formula, source, activation energy of diffusion [kJ/mol]
"FeS (for Fe, 823 to 1243 K)", measured, 89.2
"Al2O3 (for Cr, 1673 to 1923 K)", measured, 306
Fe3O4 (for Fe), measured, 313
"Ti0.7V0.3 (polycrystal, for U, 1173 to 1673 K)", measured, 195.5
NaCl (for Au), measured, 103
"Sn (β, for Sn, 433 to 499 K)", measured, 107.2
"(NH4)3PMo12O40 (14.5 um particles, for Cs)", measured, 46
"Zr0.99Sn0.01 (for Zr, 1013 to 1100 K)", measured, 260
"Al2O3 (polycrystal, for Pu, 1473 to 1723 K)", measured, 594
Ag (for Ag), measured, 188.4
"Al0.9877Cu0.0123 (polycrystal, for Zn, 714 to 872 K)", measured, 120
"Fe0.8Pd0.2 (polycrystal, for Fe, 1373 to 1523 K)", measured, 271.7
"Pd (dilute alpha-phase Pd-H, for H)", measured, 22.19
"Cu (fcc, high-temperature part of curved Arrhenius plot, for Cu, 1010 to 1352 K)", measured, 238.6
"Fe (Im-3m, bcc, for C)", measured, 87
"Fe (Fm-3m, fcc, for C)", measured, 147.81
"ThO2 (volume diffusion, low implantation dose, for Cs)", measured, 418
"Co0.25Ni0.75 (intrinsic diffusion in concentration gradient, for Co, 1263 to 1423 K)", measured, 273
"Ti0.867Mn0.133 (for Ti, 1073 to 1773 K)", measured, 157
"Fe0.918Si0.082 (polycrystal, for Fe, 1073 to 1573 K)", measured, 213.1
"Eu (bcc, for Eu, 771 to 1074 K)", measured, 144
"CaSiO3 (ceramic, α, sintered powder, for Ca)", measured, 469
"CaTiSiO5 (titanite, 4He, for He)", measured, 187
"Co0.524Ga0.476 (polycrystal, for Ga, 1256 to 1386 K)", measured, 309.7
"Al (for Be, 773 to 908 K)", measured, 163
"Fe (γ, approximate value, for N)", measured, 144
"U (polycrystal, β, for Co, 964 to 1036 K)", measured, 114.9
"Al0.9723Mg0.0277 (polycrystal, for Zn, 688 to 848 K)", measured, 119
"Ni (chemical diffusion, 0-0.9 at% Ti, for Ti, 1373 to 1573 K)", measured, 257.3
"Fe (chemical diffusion, at 0 at.% Sb, for Sb, 973 to 1223 K)", measured, 264
"CoO (for Co, 1173 to 1623 K)", measured, 158.3
"Mo (chemical diffusion, supersaturated solid solution, for N, 1773 to 2273 K)", measured, 115.6